Reported measurements

formula, source, reflectance [%]
"PdSbSe (P213, at 470 nm, milotaite, synthetic)", measured, 48
"Pt (polycrystal, at 302 nm, fcc, polished)", measured, 51.5
"GaAs (at 10600 nm, typical value, 298 K)", measured, 28
"NiAs (at 400 nm, nickeline, unpolarised light, mean of many measurements, polished natural mineral)", measured, 43
"Al (at 600 nm, polished surface, 298 K)", measured, 90.5
"Fe2O3 (hematite, white-light average, not a single wavelength)", measured, 29
"Rh (film, at 650 nm, fresh vacuum-evaporated surface)", measured, 79.9
"V2TiO5 (at 470 nm, berdesinskiite, lower value of bireflectance pair)", measured, 18.1
Mo (at 1060 nm), measured, 68
"Pb19Sb13S35Cl7 (at 620 nm, ardaite, R2, polarised, natural mineral)", measured, 33.9
"HgS (at 580 nm, cinnabar, R2, higher of two polarisations)", measured, 28.5
"Au (film, at 10600 nm, evaporated film, 298 K)", measured, 98
"AgSbS2 (at 370 nm, miargyrite, unpolarised, mean of measurements)", measured, 35.7
"Cu2FeSnS4 (I-42m, at 640 nm, stannite, R2, higher of two polarised values, natural mineral)", measured, 29.2
"Al2SiO4F2 (at 22000 nm, topaz, natural crystal, along b)", measured, 53.2
"Na8(AlSiO4)6Cl2 (at 14000 nm, sodalite)", measured, 10
"CuSe (klockmannite, green light, polished section, in the basal plane)", measured, 18.5
"Au (at 400 nm, fcc)", measured, 38.7
"Ir (at 625 nm, native iridium, cubic, natural mineral, mean, may contain Os, Ru, Pt)", measured, 72
"Ni3Bi2S2 (at 589 nm, parkerite, in air, polished section, minimum (Rp) vibration direction)", measured, 45.2
"Cu3AsS4 (at 546 nm, enargite, in air, polarised, R2 (higher) vibration direction)", measured, 25.2
"PbCuAsS3 (at 546 nm, seligmannite, natural mineral, As partly replaced by Sb, least principal value)", measured, 31.4
"Fe (at 2000 nm, mainly polished surfaces, 298 K)", measured, 76.9
"Pt (at 2000 nm, polished surface)", measured, 81
"Rh (film, at 600 nm, freshly evaporated mirror coating)", measured, 79.7
"Ag (film, at 2000 nm, chemically deposited)", measured, 97.8
"PbTe3Cl2 (at 640 nm, radhakrishnaite, R1, lower of the two polarised values)", measured, 33
"CaF2 (Fm-3m, at 20000 nm, fluorite, polished surface)", measured, 11
"Pd8As3 (at 650 nm, stillwaterite, R1, polished section)", measured, 54.4
"HgS (at 420 nm, cinnabar, maximum)", measured, 36
"Na (at 665 nm, computed from measured optical constants)", measured, 97.7
"Ag8SbTe2S3 (at 580 nm, benleonardite, R1, polished section, As-bearing natural sample)", measured, 32.9